Laboratory data

In the laboratory, CaCl2 (specific gravity) shows a density of 2.2 g/cm³.
According to lab measurements, ZnO (theoretical density) has a density of 5.7 g/cm³.
According to lab measurements, OsAsS (P21/c, arsenopyrite type, 298 K) has a density of 10 g/cm³.
In the laboratory, Pu (239Pu isotope) shows a density of 20 g/cm³.
According to lab measurements, As (amorphous, β (vitreous)) has a density of 4.7 g/cm³.
According to lab measurements, CoCl2(H2O)6 (monoclinic, 298 K) has a density of 1.9 g/cm³.
According to lab measurements, Ca3(CO3)(SO4)Si(OH)6(H2O)12 (thaumasite) has a density of 1.9 g/cm³.
In the laboratory, S (α) shows a density of 2.1 g/cm³.
According to lab measurements, NbI4 has a density of 5.6 g/cm³.
In the laboratory, Sb (hex) shows a density of 6.7 g/cm³.
According to lab measurements, Ni3Si (Pm-3m, cubic) has a density of 7.9 g/cm³.
According to lab measurements, MgPtCl6(H2O)6 has a density of 2.7 g/cm³.